Experimental results

- B4C (ceramic, mean up to the given temperature): linear thermal expansion coefficient (measured) 5.5 10⁻⁶/K
- Cu2V2O7 (α, orthorhombic, average over non-linear range, slight microporosity, 470 to 610 K): linear thermal expansion coefficient (measured) -2.4 10⁻⁶/K
- Al2TiO5 (ceramic, microcracked, sintered 2 h at 1550 C, 298 to 873 K): linear thermal expansion coefficient (measured) -0.32 10⁻⁶/K
- Ge (210 K): linear thermal expansion coefficient (measured) 4.93 10⁻⁶/K
- Mo (300 K): linear thermal expansion coefficient (measured) 4.71 10⁻⁶/K
- Cr5B3 (300 to 1300 K): linear thermal expansion coefficient (measured) 13.7 10⁻⁶/K
- Pt (293 K): linear thermal expansion coefficient (measured) 8.93 10⁻⁶/K
- Ga (base-centred orthorhombic, 293 K): linear thermal expansion coefficient (measured) 18 10⁻⁶/K
- Ta (800 K): linear thermal expansion coefficient (measured) 7.1 10⁻⁶/K
- Be (P63/mmc, hcp, longitudinal direction, 573 K): linear thermal expansion coefficient (measured) 14 10⁻⁶/K
- Ni3Si (293 to 643 K): linear thermal expansion coefficient (measured) 9 10⁻⁶/K
- Tl (273 to 373 K): linear thermal expansion coefficient (measured) 30 10⁻⁶/K